## GdBa2Cu3O7 (superconducting sample, oxygen content given only as 6+delta)
Measured results
magnetic order: antiferromagnetic

## Nd0.5Sr0.5MnO3 (CE-type charge-ordered majority phase, coexisting minority phases)
Measured results
magnetic order: antiferromagnetic